Experimental results

## Pu
Experimental results
melting point: 638 °C

## SiO2 (cristobalite)
Experimental results
melting point: 1740 °C

## BeNb2O6
Experimental results
melting point: 1440 °C

## Al
Experimental results
melting point: 658 °C